Measured properties

Researchers measured YFe8.5Cr3.5 (I4/mmm, ThMn12 type) and found that its unit cell is a = 8.442 Å, c = 4.748 Å.

Researchers measured NiAl0.25Fe1.75O4 (spinel) and found that its unit cell is a = 8.31 Å.

When Gd2Ti2O7 (Fd-3m) is measured, the unit cell is a = 10.171 Å.

When H2Se is measured, the unit cell is a = 6.062 Å.

When AgDy5S8 (I-43d, Th3P4 type) is measured, the unit cell is a = 8.315 Å.

Researchers measured TlSn2F5 (orthorhombic) and found that its unit cell is a = 13.92 Å, b = 7.109 Å, c = 6.385 Å.

Researchers measured HfSe2 (hexagonal) and found that its unit cell is a = 3.75 Å.

Researchers measured ThMn2Ge2 (I4/mmm, ThCu2Si2 type, 600 K) and found that its unit cell is a = 4.103 Å, c = 10.911 Å.

Researchers measured Ho2Fe11Al6 (Th2Zn17 type) and found that its unit cell is a = 8.714 Å, c = 12.62 Å.

Researchers measured TiB2 and found that its unit cell is a = 3.028 Å, c = 3.228 Å.

Researchers measured Cd3P2 (tetragonal) and found that its unit cell is a = 8.746 Å, c = 12.28 Å.

Researchers measured Mg4Si6O15(OH)2(H2O)6 (sepiolite) and found that its unit cell is a = 5.25 Å.

Researchers measured La1.95Ba0.05CuO4 (orthorhombic, nominal O4, 298 K) and found that its unit cell is c = 13.192 Å.

Researchers measured Nd26(Ni0.65Ga0.35)17 (Sm26(Co0.65Ga0.35)17 type) and found that its unit cell is a = 12.03 Å, c = 15.21 Å.

Researchers measured AgTaF6 (tetragonal, KNbF6 type) and found that its unit cell is a = 4.99 Å, c = 9.634 Å.

When Nd2Ru2O7 (Fd-3m) is measured, the unit cell is a = 10.342 Å.

When Cs4NiCr4F18 (P-3m1) is measured, the unit cell is a = 7.181 Å, c = 10.725 Å.

When In2Se3 (2H) is measured, the unit cell is a = 3.98 Å.

Researchers measured DyCl2 (orthorhombic) and found that its unit cell is b = 6.76 Å, c = 7.06 Å.

Researchers measured Ag0.125Au0.125Pd0.75 (0 °C intercept of fit to measurements from about 25 °C upwards, 273 K) and found that its unit cell is a = 3.932 Å.

When Ca(UO2)2(AsO4)2(H2O)6 (P4/nmm, meta-uranospinite) is measured, the unit cell is a = 7.14 Å, c = 17 Å.

Researchers measured Tl2Mo6Te6 (P63/m, Tl2Mo6Se6 type) and found that its unit cell is a = 9.428 Å, c = 4.583 Å.

Researchers measured V3Sb (cubic) and found that its unit cell is a = 4.932 Å.

Researchers measured N2H6FeF5 (298 K) and found that its unit cell is a = 15.6 Å.

When CoAsS (cobaltite, pseudocubic cell, ordered low-temperature form, 298 K) is measured, the unit cell is a = 5.582 Å.

Researchers measured PuOCl (P4/nmm, PbFCl type) and found that its unit cell is c = 6.779 Å.

Researchers measured MgWO4(H2O)2 and found that its unit cell is a = 5.917 Å, b = 10.243 Å, c = 8.566 Å.

When Lu2SnC (P63/mmc, 211 MAX phase) is measured, the unit cell is a = 3.514 Å, c = 15.159 Å.

When Pb3Mn3TeP2O14 (trigonal) is measured, the unit cell is c = 5.326 Å.

When Bi0.15La0.45Sr0.4MnO3 (ceramic, tetragonal perovskite-type, Bi content approximate, at phase boundary) is measured, the unit cell is a = 3.873 Å, c = 3.852 Å.

Researchers measured LaOBr (P4/nmm, PbFCl type) and found that its unit cell is a = 4.14 Å, c = 7.36 Å.

When KCdF3 (GdFeO3 type) is measured, the unit cell is a = 6.107 Å, b = 6.127 Å, c = 8.671 Å.